By experiment, one obtains for Si (n-type Si, polycrystalline metal, with GdSi2) a Schottky barrier for electrons of 0.37 eV. By experiment, one obtains for GaN (n-type, with Pd) a Schottky barrier for electrons of 0.92 eV. Measurements on SiO2 (amorphous, film, with Ag) yield a Schottky barrier for electrons of 4.15 eV. By experiment, one obtains for Si ((111) face, n-type, with Pt) a Schottky barrier for electrons of 0.84 eV. By experiment, one obtains for Si (n-type Si, with MoSi2) a Schottky barrier for electrons of 0.69 eV. Measurements on SiC (P63mc, film, (0001) face, 4H, n-type, with Ta) yield a Schottky barrier for electrons of 1.1 eV. By experiment, one obtains for Si0.79Ge0.2C0.01 (film, 1e+18 carriers per cm³, n-type, furnace-annealed contact, with Pt(Si0.79Ge0.2C0.01)) a Schottky barrier for electrons of 0.66 eV.